- La (residual resistivity subtracted, 80 K): resistivity (experimental) 29 μΩ cm
- Cu0.83Zn0.17 (tombac, 83% Cu 17% Zn, 293 K): resistivity (experimental) 5 μΩ cm
- Au0.982Pd0.018 (350 K): resistivity (experimental) 3.32 μΩ cm
- Mn (295 K): resistivity (experimental) 139 μΩ cm
- Al (99.5% purity, soft, 293 K): resistivity (experimental) 2.65 μΩ cm
- Cu (conductivity, high purity, 300 K): resistivity (experimental) 1.67 μΩ cm
- HfB2 (293 K): resistivity (experimental) 8.8 μΩ cm
- Fe0.311Ni0.689 (400 K): resistivity (experimental) 27.4 μΩ cm
- Co68B20C12 (amorphous, 298 K): resistivity (experimental) 143 μΩ cm
- Cu0.990Zn0.010 (99 wt% Cu, 400 K): resistivity (experimental) 2.71 μΩ cm
- La2Mo2O7 (conductivity, along c, 300 K): resistivity (experimental) 4000 μΩ cm
- YbNi4P2 (Bridgman-grown, Kondo lattice, along c, 300 K): resistivity (experimental) 90 μΩ cm
- ZrN (Fm-3m, NaCl type, 298 K): resistivity (experimental) 11.52 μΩ cm
- Ni (100 K): resistivity (experimental) 0.98 μΩ cm
- Ni0.488Fe0.512 (nominal 50% Ni by weight, hydrogen annealed): resistivity (experimental) 40 μΩ cm
- Ag3Al (298 K): resistivity (experimental) 36.4 μΩ cm